Experimental results

Task: give the experimental result for NaHg2 (298 K).
Answer: standard entropy 42 cal/(mol K)

Q: What standard entropy has been measured for CaMoO4 (powellite, 298 K)?
A: 29.3 cal/(mol K).